Task: give the experimental result for PbI2 (298 K).
Answer: formation enthalpy -175.5 kJ/mol

Task: give the experimental result for CdO (rock-salt, 298 K).
Answer: formation enthalpy -257 kJ/mol

Task: give the experimental result for BaS (298.15 K).
Answer: formation enthalpy -460.2 kJ/mol

Q: What formation enthalpy has been measured for Fe2O3?
A: -819.2 kJ/mol.

Task: give the experimental result for NaAlSiO4 (nepheline, 298 K).
Answer: formation enthalpy -2092.8 kJ/mol

Task: give the experimental result for CaAl2SiO6 (Ca-Al pyroxene, 298.15 K).
Answer: formation enthalpy -3306.3 kJ/mol

Q: What formation enthalpy has been measured for ZnS (F-43m, sphalerite, 298.15 K)?
A: -206.9 kJ/mol.

Task: give the experimental result for Y2O3 (298 K).
Answer: formation enthalpy -1910 kJ/mol

Task: give the experimental result for KAlH4.
Answer: formation enthalpy -166.4 kJ/mol

Task: give the experimental result for LiI (cubic).
Answer: formation enthalpy -271 kJ/mol

Q: What formation enthalpy has been measured for Ba3(AsO4)2 (298 K)?
A: -3421 kJ/mol.

Task: give the experimental result for MgTiO3 (geikielite, 298 K).
Answer: formation enthalpy -1573 kJ/mol

Task: give the experimental result for Mg2Ge.
Answer: formation enthalpy -115 kJ/mol

Q: What formation enthalpy has been measured for Mn3Si (298 K)?
A: -114 kJ/mol.

Task: give the experimental result for Hg(CN)2 (298 K).
Answer: formation enthalpy 263.6 kJ/mol

Task: give the experimental result for La2O3 (A-type hexagonal, 298 K).
Answer: formation enthalpy -1790 kJ/mol